By experiment, one obtains for Li14Zn(GeO4)4 (for Li) an activation energy of ionic conduction of 0.64 eV.